formula & method & Young's modulus [GPa] \\
\hline
Te (hexagonal) & experiment & 42 \\
Ti (P63/mmc, polycrystal, alpha, commercially pure grade 3, annealed) & experiment & 103.4 \\
Al2O3 (fiber) & experiment & 379 \\
Cu & experiment & 124.8 \\
TiN (film, fcc, RF magnetron sputtered) & experiment & 320 \\
C (amorphous, film, a-C, vacuum arc deposited, 85-95% sp3) & experiment & 500 \\
Ta (polycrystal, 93 K) & experiment & 193 \\
Si3N4 (ceramic, sintered) & experiment & 310 \\
RbBr (Fm-3m, polycrystal, NaCl structure, Voigt-Reuss-Hill average of single-crystal constants, 298 K) & experiment & 16.71 \\
As (α, rhombohedral, perpendicular to the puckered sheets, along c) & experiment & 7.26 \\
SiC (polycrystal, CVD material, 1670 K) & experiment & 270 \\
C (graphite, whisker, along whisker axis) & experiment & 703 \\